Experiments find that GdF3 (at 589 nm, greatest principal value) has a refractive index of 1.598.
Experiments find that Sr0.50Ba0.50Nb2O6 (at 633 nm, 4mm, in the basal plane) has a refractive index of 2.3123.
Experiment gives PbS (film, at 3000 nm) a refractive index of 4.
Experiment gives Mg3BeAl8O16 (at 589 nm, taaffeite, natural gemstone 2, along c) a refractive index of 1.7167.
Experiment gives GaAs (film, at 5000 nm) a refractive index of 3.2.
Experiment gives LiB3O5 (at 1060 nm, least principal value, 293 K) a refractive index of 1.566.
Experiment gives Mg4Al10Si2O23 (at 589 nm, least principal value) a refractive index of 1.714.
Experiment gives Al2SO4(OH)4(H2O)7 (at 589 nm, aluminite, single listed index) a refractive index of 1.464.
Experiment gives Mn3Al2(SiO4)3 (at 589 nm, spessartite garnet) a refractive index of 1.811.
Experiment gives NaBi(MoO4)2 (at 643.8 nm, scheelite type, in the basal plane) a refractive index of 2.307.
Experiment gives Cr2O3 (R-3c, at 589 nm, corundum, in the basal plane) a refractive index of 2.5.
Experiment gives Be(OH)2 (at 589 nm, behoite (β, orthorhombic), middle principal value) a refractive index of 1.544.
Experiment gives K0.95Li0.05Ta0.40Nb0.60O3 (at 633 nm, tetragonal perovskite, poled along [001], along c, 298 K) a refractive index of 2.237.
Experiments find that KNO3 (Pnma, at 589 nm, α, orthorhombic, G0_2, greatest principal value) has a refractive index of 1.509.
Experiment gives Na4Zn2Si7O18(H2O)5 (Fdd2, at 589 nm, gaultite, greatest principal value) a refractive index of 1.524.
Experiments find that MgAl2(SO4)4(H2O)22 (P2, at 589 nm, pickeringite, greatest principal value) has a refractive index of 1.483.
Experiment gives Y3Al5O12 (at 590 nm, 0.9% Nd-doped) a refractive index of 1.81.
Experiments find that MgFeSi2O6 (at 589 nm, middle principal value) has a refractive index of 1.724.
Experiment gives ZnSiF6(H2O)6 (at 486.1 nm, hexagonal, in the basal plane) a refractive index of 1.386.
Experiment gives As40.7S59.3 (amorphous, film, at 632.8 nm, unexposed film) a refractive index of 2.457.
Experiments find that Tl5Br4I (at 589 nm) has a refractive index of 2.468.
Experiment gives HNaNH4PO4(H2O)4 (at 589 nm, greatest principal value) a refractive index of 1.469.
Experiments find that LuAlO3 (perovskite, Ce-doped scintillator) has a refractive index of 1.95.
Experiments find that ZrSiO4 (at 589 nm, zircon, high (crystalline) zircon, along c) has a refractive index of 1.99.
Experiment gives K3Li2Nb5O15 (at 1064.2 nm, point group 4mm, in the basal plane) a refractive index of 2.2057.
Experiments find that SiO2 (Fd-3m, at 589 nm, β-cristobalite) has a refractive index of 1.466.
Experiments find that Mg1.6Fe0.4SiO4 (Pnma, at 589 nm, olivine, middle principal value) has a refractive index of 1.692.
Experiment gives MnSiO3 (at 589 nm, greatest principal value) a refractive index of 1.739.
Experiments find that Ca2Al2.58Fe0.42Si3O12(OH) (at 589 nm, epidote, middle principal value) has a refractive index of 1.7244.
Experiments find that TiO2 (film, at 500 nm, deposited on substrate at 350 C) has a refractive index of 2.3.
Experiment gives Mg3Si2O5(OH)4 (at 589 nm, chrysotile, single value) a refractive index of 1.55.
Experiment gives SiO2 (quartz, average, nominally visible light, 298 K) a refractive index of 1.55.